{"formula": "Nb (Im-3m, bcc)", "source": "experimental", "linear thermal expansion coefficient [10⁻⁶/K]": 6.9}
{"formula": "AlAs (F-43m, zincblende)", "source": "experimental", "linear thermal expansion coefficient [10⁻⁶/K]": 4.3}